{"formula": "Ni (287 K)", "source": "experimental", "linear thermal expansion coefficient [10⁻⁶/K]": 12.49}
{"formula": "Ag (150 K)", "source": "experimental", "linear thermal expansion coefficient [10⁻⁶/K]": 16.7}
{"formula": "ZrW2O8 (powder, cubic)", "source": "experimental", "linear thermal expansion coefficient [10⁻⁶/K]": -9.07}
{"formula": "Al2O3 (ceramic, 99.1% pure, cold pressed and sintered, 298 to 1173 K)", "source": "experimental", "linear thermal expansion coefficient [10⁻⁶/K]": 8.4}
{"formula": "BeO (ceramic, circuit-board substrate)", "source": "experimental", "linear thermal expansion coefficient [10⁻⁶/K]": 8}
{"formula": "SiO2 (α-quartz, in the basal plane)", "source": "experimental", "linear thermal expansion coefficient [10⁻⁶/K]": 12}
{"formula": "Al (Fm-3m, fcc, 273 to 373 K)", "source": "experimental", "linear thermal expansion coefficient [10⁻⁶/K]": 23.9}
{"formula": "Al2O3 (ceramic, 99.7% Al2O3, 373 to 773 K)", "source": "experimental", "linear thermal expansion coefficient [10⁻⁶/K]": 7.6}